Values from experiment

Experiment gives Zr an elastic constant C12 of 67 GPa.
Experiments find that SrCO3 (strontianite (aragonite type), 298 K) has an elastic constant C12 of 63.2 GPa.
Experiments find that W (298 K) has an elastic constant C12 of 204.5 GPa.
Experiments find that Co (hexagonal, 293 K) has an elastic constant C12 of 165 GPa.
Experiments find that NaClO3 (cubic) has an elastic constant C12 of 14.7 GPa.
Experiment gives SiC (β, 298 K) an elastic constant C12 of 142 GPa.
Experiment gives NaCl (extrapolated to 0 K, 0 K) an elastic constant C12 of 11.7 GPa.
Experiments find that Cu (adiabatic, 293 K) has an elastic constant C12 of 121.5 GPa.
Experiments find that Hg3Ga2Te6 (77 K) has an elastic constant C12 of 24.9 GPa.
Experiment gives W (Im-3m, bcc) an elastic constant C12 of 205 GPa.
Experiments find that WC (P-6m2, α-WC) has an elastic constant C12 of 254 GPa.
Experiment gives Cu0.72Zn0.28 (α, 72% Cu) an elastic constant C12 of 111 GPa.
Experiments find that Pd (cubic, 298 K) has an elastic constant C12 of 173 GPa.
Experiment gives NH4Br (solid, 320 K) an elastic constant C12 of 7.72 GPa.
Experiments find that NaCl has an elastic constant C12 of 12.57 GPa.
Experiments find that Ag (75 K) has an elastic constant C12 of 97.04 GPa.
Experiments find that MnO (Fm-3m, rocksalt, 298 K) has an elastic constant C12 of 120 GPa.
Experiment gives Zn (adiabatic, 298 K) an elastic constant C12 of 34.2 GPa.
Experiment gives KNbO3 an elastic constant C12 of 96 GPa.
Experiment gives Si3N4 (298 K) an elastic constant C12 of 195 GPa.
Experiment gives CrMnFeCoNi (fcc, 300 K) an elastic constant C12 of 108 GPa.
Experiment gives Ca(OH)2 (P-3m1, portlandite) an elastic constant C12 of 32 GPa.
Experiments find that NaCl (cubic, 298 K) has an elastic constant C12 of 12.88 GPa.
Experiment gives Tl2Cd2(SO4)3 (P213, I (cubic)) an elastic constant C12 of 30.6 GPa.
Experiment gives Fe0.91Si0.09 (cubic, 298 K) an elastic constant C12 of 134 GPa.
Experiments find that NaCl (Fm-3m, NaCl type, 300 K) has an elastic constant C12 of 12.88 GPa.
Experiments find that Zn (hexagonal, adiabatic, 400 K) has an elastic constant C12 of 35.8 GPa.
Experiment gives TeO2 (tetragonal, 298 K) an elastic constant C12 of 51.55 GPa.
Experiment gives LiGaO2 an elastic constant C12 of 14 GPa.
Experiment gives MgO an elastic constant C12 of 94 GPa.
Experiments find that ZnS (hexagonal (6mm)) has an elastic constant C12 of 69.2 GPa.